[measured] Mo0.99Ti0.01 (provisional values, well-annealed alloy, 0.5 wt% Ti, 2000 K): linear thermal expansion coefficient = 9.3 10⁻⁶/K
[measured] NdTaO4 (fergusonite): linear thermal expansion coefficient = 9.87 10⁻⁶/K